Measured properties

formula & method & Young's modulus [GPa] \\
\hline
W (89 K) & experiment & 416 \\
Al2O3 (polycrystal, α, fibre, over 99 wt% Al2O3, manufacturer data) & experiment & 370 \\
Cu (polycrystal, 993 K) & experiment & 85.8 \\
W (bcc) & experiment & 420 \\
CaCO3 (R-3c, calcite, in the basal plane, 298 K) & experiment & 88.19 \\
Fe80B20 (amorphous) & experiment & 172 \\
SiO2 (amorphous, fused quartz, approximate value, 298 K) & experiment & 68.65 \\
Ni (fcc) & experiment & 199.5 \\